Experimental results

compound, source, superconducting temperature [K]
"HgMg (Pm-3m, CsCl type)", experimental, 1.39
"Nb3Au (Pm-3n, A-15, approximate composition)", experimental, 11.5
Mo (film), experimental, 0.96
Tl2Mo15Se19 (R-3c), experimental, 1.65
Rh0.23Zr0.77, experimental, 9
"Ti0.49V0.5Zr0.01 (polycrystal, β, as-cast)", experimental, 7.7
"Ti0.2Zr0.2Nb0.2Hf0.2Ta0.2C (Fm-3m, NaCl type)", experimental, 2.35
LaFeAsO0.89F0.11 (approximate maximum of the F-doping series), experimental, 28
"YBa2Cu3O6.43 (film, approximate, oxygen content approximate)", experimental, 40
"Ta0.325Nb0.325Zr0.117Hf0.117Ti0.117 (Im-3m, bcc)", experimental, 6.7
"LaIr5 (P6/mmm, D2d)", experimental, 2.13
"BaPb0.75Bi0.25O3 (approximate, highest in solid solution series)", experimental, 13
In, experimental, 3.407
"VN (film, reactively sputtered film)", experimental, 6.8
Nb3Si (bcc), experimental, 2.8
HgBa2CuO4 (zero pressure), experimental, 98
"YBa2Cu3O7 (orthorhombic Y-123, oxygen deficiency between 0 and 0.15)", experimental, 90
"YBa2Cu3O7 (overdoped, oxygen content 7-delta)", experimental, 86
CeCu2Si2 (strongly sample dependent), experimental, 0.6
"Bi1.6Pb0.4Sr1.8Ba0.2Ca2Cu2.2Ni0.8O10.196 (ceramic, pellet pressed at 0.9 GPa before sintering, measured at ambient pressure)", experimental, 100
Nb5Ge3, experimental, 1.02
"K3Ba3C60 (Im-3, bcc)", experimental, 5.6
Ti0.516V0.484, experimental, 7.2
"UNi2Al3 (hexagonal, approximate, coexists with antiferromagnetic order)", experimental, 1